LiAlO2 (β (high-pressure form, monoclinic)) | measured | monoclinic angle β 93.18 °
Na2H2Co5Si8O22(OH)2 (amphibole) | measured | monoclinic angle β 103 °
Mg3(PO4)2(H2O)8 (bobierrite) | measured | monoclinic angle β 104 °
LaB8O11(OH)5 | measured | monoclinic angle β 90.061 °
Hg5CrO6 (wattersite) | measured | monoclinic angle β 98.17 °
Li2U3O10 (monoclinic) | measured | monoclinic angle β 121.56 °
Sc2Si2O7 (thortveitite) | measured | monoclinic angle β 102.55 °
Na2SnO3 (β) | measured | monoclinic angle β 99.6 °
KAl2Si3BO10(OH)2 (boromuscovite 1M) | measured | monoclinic angle β 101.31 °
Bi2O3 (bismite, monoclinic) | measured | monoclinic angle β 112.9 °
CaTiO(SiO4) (titanite) | measured | monoclinic angle β 113.93 °
Ag0.68V2O5 | measured | monoclinic angle β 90.48 °
CsHoP2O7 | measured | monoclinic angle β 104.18 °
(NH4)4P2O7 | measured | monoclinic angle β 105 °
DyOOH (monoclinic) | measured | monoclinic angle β 109 °
Hg4GeS6 (low-temperature monoclinic) | measured | monoclinic angle β 109.2 °